Laboratory data

KFe(SO4)2 (yavapaiite, calculated from unit cell) by measurement -> density 2.92 g/cm³
Ce2(SO4)3 (orthorhombic) by measurement -> density 3.91 g/cm³
Er2Si2O7 (P21/c) by measurement -> density 5.98 g/cm³
As (hexagonal, 293 K) by measurement -> density 5.72 g/cm³
ZrS2 (hexagonal, 298 K) by measurement -> density 3.82 g/cm³
Fe2O3 (hematite) by measurement -> density 5.05 g/cm³
TlNO3 (Pnma, orthorhombic) by measurement -> density 5.56 g/cm³
Zn(ReO4)2(H2O)4 by measurement -> density 3.75 g/cm³